In the laboratory, Ge (typical approximate value) shows a refractive index of 4.